The gap is 2.04 eV for caesium antimony iodide, 2.3 eV for thallium lead triiodide (TlPbI3), 1.7 eV for bismuth(III) iodide, 4.02 eV for potassium iodate (KIO3), 5.9 eV for sodium iodide (NaI), 6.1 eV for rubidium iodide, 3.5 eV for cadmium diiodide (CdI2), 2.13 eV for HgI2 (tetragonal), 3.1 eV for La3Ge2S8I and 1.6 eV for cesium germanium iodide.